Experimental results

- NaGaSnS4 (cubic): density (experimental) 3.1 g/cm³
- FeTiO3: density (experimental) 4.8 g/cm³
- SiC (α, hexagonal, theoretical density): density (experimental) 3.2 g/cm³
- CaB3O4(OH)3(H2O) (P21/c, colemanite, measured specific gravity): density (experimental) 2.4 g/cm³